{"formula": "EuSe (undoped, insulating)", "source": "lab-measured", "Curie-Weiss temperature [K]": 9}
{"formula": "HCrO2 (powder, 66 to 530 K)", "source": "lab-measured", "Curie-Weiss temperature [K]": -276}
{"formula": "HoRh4B4 (tetragonal, high-temperature Curie-Weiss fit)", "source": "lab-measured", "Curie-Weiss temperature [K]": 6.5}
{"formula": "U0.95Th0.05Al2 (Curie-Weiss fit above 60 K)", "source": "lab-measured", "Curie-Weiss temperature [K]": -234}
{"formula": "Gd2O3", "source": "lab-measured", "Curie-Weiss temperature [K]": -17}
{"formula": "ZnMnO3 (high-pressure phase)", "source": "lab-measured", "Curie-Weiss temperature [K]": 6}
{"formula": "USn3 (Pm-3m, AuCu3 type)", "source": "lab-measured", "Curie-Weiss temperature [K]": -50}
{"formula": "Mn2SnO4 (Fd-3m, spinel)", "source": "lab-measured", "Curie-Weiss temperature [K]": -280}
{"formula": "CoI2 (fit above 195 K)", "source": "lab-measured", "Curie-Weiss temperature [K]": 0}
{"formula": "Mn0.0025Ag0.9975 (approximate, spin-glass alloy)", "source": "lab-measured", "Curie-Weiss temperature [K]": 0}
{"formula": "Yb0.94Fe4Sb12 (Im-3, filled skutterudite)", "source": "lab-measured", "Curie-Weiss temperature [K]": 22}
{"formula": "Ba7Li1.75Mn3.5O15.75 (hexagonal perovskite polytype, Curie-Weiss fit 100-220 K, field 0.3 kOe)", "source": "lab-measured", "Curie-Weiss temperature [K]": -55}
{"formula": "YbAs (Fm-3m, NaCl type)", "source": "lab-measured", "Curie-Weiss temperature [K]": -25}
{"formula": "TlMnF3 (Pm-3m, cubic)", "source": "lab-measured", "Curie-Weiss temperature [K]": -125}
{"formula": "Al70Pd22Mn8 (quasicrystalline, annealed, fit above 250 K)", "source": "lab-measured", "Curie-Weiss temperature [K]": 14}
{"formula": "K2Cu(SO4)2(H2O)6", "source": "lab-measured", "Curie-Weiss temperature [K]": 0}
{"formula": "Ag0.952Mn0.048 (approximate high-temperature Curie-Weiss fit, 753 to 893 K)", "source": "lab-measured", "Curie-Weiss temperature [K]": 93}
{"formula": "MnS (α, bulk)", "source": "lab-measured", "Curie-Weiss temperature [K]": -465}
{"formula": "NiF2 (tetragonal)", "source": "lab-measured", "Curie-Weiss temperature [K]": -116}
{"formula": "FeSn2 (I4/mcm)", "source": "lab-measured", "Curie-Weiss temperature [K]": -230}
{"formula": "Eu2TiO4 (K2NiF4 type)", "source": "lab-measured", "Curie-Weiss temperature [K]": 10}
{"formula": "TlFe4Sb12 (Im-3, filled skutterudite)", "source": "lab-measured", "Curie-Weiss temperature [K]": 88}
{"formula": "YbPd3 (Pm-3m, AuCu3 type)", "source": "lab-measured", "Curie-Weiss temperature [K]": 0}
{"formula": "Na8(AlSiO4)6 (sodalite)", "source": "lab-measured", "Curie-Weiss temperature [K]": -178}
{"formula": "FeCl2", "source": "lab-measured", "Curie-Weiss temperature [K]": 20}
{"formula": "TmAs", "source": "lab-measured", "Curie-Weiss temperature [K]": -2}
{"formula": "CsMnCl3", "source": "lab-measured", "Curie-Weiss temperature [K]": -145}
{"formula": "Fe", "source": "lab-measured", "Curie-Weiss temperature [K]": 1100}
{"formula": "Ho0.6Gd0.4Al2", "source": "lab-measured", "Curie-Weiss temperature [K]": 90}
{"formula": "GdRh2", "source": "lab-measured", "Curie-Weiss temperature [K]": 73}
{"formula": "Mn0.05Ag0.95 (approximate, spin-glass alloy)", "source": "lab-measured", "Curie-Weiss temperature [K]": 2}
{"formula": "Er (fit above 40 K)", "source": "lab-measured", "Curie-Weiss temperature [K]": 40}